composition, source, refractive index
"CaAl2Si3O10(H2O)3 (at 589 nm, scolecite, least principal value)", experimental, 1.513
"LiNbO3 (R3c, at 1600 nm, 0.5 wt% MgO added, in the basal plane, 353 K)", experimental, 2.2138